When KCs2MnF6 (I4/mmm, powder, four short bonds of Jahn-Teller distorted octahedron, for Mn-F) is measured, the bond length is 1.9 Å.
Researchers measured RbH3(SeO3)2 (P212121, I, shortest of eight Rb-O distances, for Rb-O, 298 K) and found that its bond length is 2.9 Å.
When N3P3Cl6 (ring bond, for P-N) is measured, the bond length is 1.6 Å.
Researchers measured NbI4 (α, apical iodine, for Nb-I) and found that its bond length is 2.7 Å.
When Er (P63/mmc, hcp, for Er-Er, 298 K) is measured, the bond length is 3.5 Å.
Researchers measured LiH3(SeO3)2 (Pc, Li-O(3), for Li-O, 298 K) and found that its bond length is 2.2 Å.
When BiCuSeO (P4/nmm, ZrCuSiAs type, approximate, for Bi-O) is measured, the bond length is 2.3 Å.
When Ge (bulk crystalline Ge, for Ge-Ge) is measured, the bond length is 2.5 Å.